compound & method & density [g/cm³] \\
\hline
LaSi (orthorhombic) & experiment & 5.386 \\
CsI (unactivated, 298 K) & experiment & 4.51 \\
CuTb3SiSe7 (hexagonal, calculated from X-ray cell) & experiment & 6.595 \\
Ni(IO3)2(H2O)2 (β, 298 K) & experiment & 4.01 \\
Ge (high purity, 300 K) & experiment & 5.33 \\
Cd(N3)2 & experiment & 3.24 \\
Pb3O4 (minium) & experiment & 8.9 \\
Cu3SbSe4 (I-42m, permingeatite) & experiment & 5.82 \\
Ca2Al2Si3O10(OH)2 (prehnite, 298 K) & experiment & 2.953 \\
CoGaF5(H2O)7 & experiment & 2.35 \\
ThO2 (298 K) & experiment & 9.991 \\
WO3 (P21/c) & experiment & 7.16 \\
C (diamond, approximate average value, 277 K) & experiment & 3.5 \\
Zn3(AsO4)2(H2O)2 (warikahnite, measured specific gravity) & experiment & 4.24 \\
NaCl (298 K) & experiment & 2.162 \\
CaSO4 (Cmcm, anhydrite, 299 K) & experiment & 2.964 \\
CdGeP2 (I-42d, chalcopyrite, from lattice constants) & experiment & 4.62 \\
B (tetragonal) & experiment & 2.365 \\
Zn3(PO4)2(H2O)4 (Pnma, hopeite) & experiment & 3.13 \\
Sn (I41/amd, tetragonal, natural mineral) & experiment & 7.31 \\
Ca3Al2(OH)12 (cubic C3AH6) & experiment & 2.52 \\
Ni2SiO4 (Fd-3m, spinel, from X-ray cell) & experiment & 5.346 \\
PbCl(OH) (laurionite) & experiment & 6.2 \\
Si3N4 (amorphous, 298 K) & experiment & 3.1 \\
Zn3TeMo6O24(H2O)20 (calculated from lattice parameters) & experiment & 3.09 \\
CdS (P63mc, greenockite) & experiment & 4.821 \\
SrTiO3 (cubic, 298 K) & experiment & 5.123 \\
Cs2SnS14 (monoclinic, calculated from X-ray cell) & experiment & 2.92 \\
CuTmPbSe3 (orthorhombic) & experiment & 7.931 \\
MgH2 (tetragonal, 298 K) & experiment & 1.45 \\
Si3N4 (film, hexagonal) & experiment & 3.19 \\
Cs2MnP2O7 (Pnma, calculated from X-ray cell) & experiment & 3.775 \\